Researchers measured Al6Si2O13 (ceramic, mullite, 298 to 1773 K) and found that its linear thermal expansion coefficient is 5.5 10⁻⁶/K.
Researchers measured SiO2 (quartz, along a) and found that its linear thermal expansion coefficient is 14.3 10⁻⁶/K.
Researchers measured KH2PO4 (along a, 300 to 420 K) and found that its linear thermal expansion coefficient is 26.9 10⁻⁶/K.
Researchers measured NaBrO3 (309.7 K) and found that its linear thermal expansion coefficient is 39.2 10⁻⁶/K.
When YbPO4 (I41/amd, zircon, 293 to 1273 K) is measured, the linear thermal expansion coefficient is 6 10⁻⁶/K.
Researchers measured La2NiO4 (Ruddlesden-Popper, 1073 K) and found that its linear thermal expansion coefficient is 13 10⁻⁶/K.
When FeS (pyrrhotite, along c) is measured, the linear thermal expansion coefficient is 0.63 10⁻⁶/K.
Researchers measured MgO (powder, fine-grained sample, 533 K) and found that its linear thermal expansion coefficient is 14.9 10⁻⁶/K.
Researchers measured HfMo2O8 (P-31c, powder, trigonal (α), along c, 298 to 973 K) and found that its linear thermal expansion coefficient is 56.6 10⁻⁶/K.
Researchers measured ZnO (along a) and found that its linear thermal expansion coefficient is 6.5 10⁻⁶/K.
When Si (400 K) is measured, the linear thermal expansion coefficient is 3.1 10⁻⁶/K.
Researchers measured AlN (P63mc, wurtzite, along c) and found that its linear thermal expansion coefficient is 4.75 10⁻⁶/K.
When (NH4)2SO4 (mascagnite, along c, 298 K) is measured, the linear thermal expansion coefficient is 48.5 10⁻⁶/K.
When Al (Fm-3m, fcc) is measured, the linear thermal expansion coefficient is 23.03 10⁻⁶/K.
When Mg2SiO4 (ceramic, forsterite, substrate ceramic, 298 to 573 K) is measured, the linear thermal expansion coefficient is 10 10⁻⁶/K.
Researchers measured Al2O3 (film, rhombohedral) and found that its linear thermal expansion coefficient is 8.3 10⁻⁶/K.
When Fe0.9018Al0.0982 (5 wt% Al, well-annealed, provisional value, 1300 K) is measured, the linear thermal expansion coefficient is 17.5 10⁻⁶/K.
When HgBr (along c, 200 K) is measured, the linear thermal expansion coefficient is 3.2 10⁻⁶/K.
When TaB2 (along c, 1000 to 2300 K) is measured, the linear thermal expansion coefficient is 8.4 10⁻⁶/K.
Researchers measured Nb (Im-3m, bcc, 298 K) and found that its linear thermal expansion coefficient is 7.3 10⁻⁶/K.
When SiO2 (amorphous, fused silica ceramic, 293 to 1273 K) is measured, the linear thermal expansion coefficient is 0.5 10⁻⁶/K.
Researchers measured La(PO3)3 (amorphous, glass, below glass transition, heated at 5 K/min) and found that its linear thermal expansion coefficient is 7.8 10⁻⁶/K.
When Si (approximate, high-resistivity) is measured, the linear thermal expansion coefficient is 2.5 10⁻⁶/K.
Researchers measured Pt (373 K) and found that its linear thermal expansion coefficient is 9.13 10⁻⁶/K.